Laboratory data

Na8(AlSiO4)6(B(OH)4)2 (P-43n, cubic sodalite, high-temperature form, high-temperature form, at or above 310 K) by measurement -> unit cell a = 9.01 Å
Pb (Fm-3m, fcc (A1), 99.999% purity, 293 K) by measurement -> unit cell a = 4.95 Å
PaO (cubic, surface film on Pa metal) by measurement -> unit cell a = 4.961 Å
MgCu1.5Ge0.5 (P63/mmc, MgZn2 type) by measurement -> unit cell a = 5.043 Å, c = 8.008 Å
Ga2Gd (P6/mmm, AlB2 type) by measurement -> unit cell a = 4.223 Å, c = 4.137 Å
Ag5Pb2O6 (P-31m) by measurement -> unit cell a = 5.932 Å, c = 6.41 Å
MgF2 (P42/mnm) by measurement -> unit cell a = 4.621 Å, c = 3.053 Å
HgSO4(H2O) by measurement -> unit cell a = 5.42 Å, b = 8.94 Å, c = 7.82 Å
Bi2Sr2Ca2Cu3O10 (film, Bi-2223) by measurement -> unit cell c = 37.17 Å
Dy6C2OI9 (P6/m, 293 K) by measurement -> unit cell a = 20.242 Å, c = 12.992 Å
CdSb2O6 (PbSb2O6 type) by measurement -> unit cell a = 5.231 Å, c = 4.787 Å
Pd9Si2 (orthorhombic) by measurement -> unit cell a = 9.414 Å, b = 7.419 Å, c = 9.055 Å
Na3V2(PO4)2F3 (P42/mnm) by measurement -> unit cell a = 9.038 Å
Sc4(P2O7)3(H2O)7.5 (tetragonal) by measurement -> unit cell a = 6.6 Å, c = 14.02 Å
Tl2Sr(PO3)4 (I-4, tetragonal) by measurement -> unit cell a = 7.608 Å, c = 10.25 Å
Ne (Fm-3m, fcc, isotope Ne-22) by measurement -> unit cell a = 4.455 Å
TiGe (TiSi type) by measurement -> unit cell a = 3.807 Å, b = 5.23 Å, c = 6.833 Å
F (β, cP16, phase stable above 45.6 K) by measurement -> unit cell a = 6.67 Å
RhSn2 (I4/mcm, CuAl2 type, quenched from above 500 C) by measurement -> unit cell a = 6.398 Å, c = 5.643 Å
MgAl7O11.5 (Fd-3m, spinel) by measurement -> unit cell a = 7.979 Å
TaS2 (P-3m1, powder, 1T) by measurement -> unit cell a = 3.369 Å, c = 5.894 Å
NaAlCO3(OH)2 (dawsonite) by measurement -> unit cell a = 6.73 Å, b = 10.36 Å, c = 5.575 Å
ThGe1.6 (orthorhombic, distorted α-ThSi2 type) by measurement -> unit cell a = 5.913 Å, b = 5.889 Å, c = 14.219 Å
NaCrP2O7 (NaFeP2O7 (II) type) by measurement -> unit cell a = 7.294 Å, b = 7.838 Å, c = 9.484 Å